Values from experiment

Sn (tetragonal, for Sn, in the basal plane, 433 to 499 K) was studied experimentally, and its diffusion prefactor D0 equals 10.7 cm²/s.